Reported measurements

composition, source, work function [eV]
"RuO2 (film, gate electrode film)", experimental, 5.1
Cu (average over several experimental determinations), experimental, 4.4